Measurements on GdFe2 (polycrystal, MgCu2 type, 298 K) yield a saturation magnetostriction of 39 10⁻⁶. Measurements on Y3Fe4.25Al0.75O12 (along [100], 300 K) yield a saturation magnetostriction of -1.2 10⁻⁶.